Values from experiment

Ni0.771Fe0.229 (78% Ni, taken as weight percent) | measured | density 8.6 g/cm³
CoO (Fm-3m, CoO(I), NaCl structure) | measured | density 6.4 g/cm³